Laboratory data

As measured, Fe84B16 (amorphous) is found to have a linear thermal expansion coefficient of -0.1 10⁻⁶/K.

As measured, ZrO2 (monoclinic, along b, 300 to 1383 K) is found to have a linear thermal expansion coefficient of 1.9 10⁻⁶/K.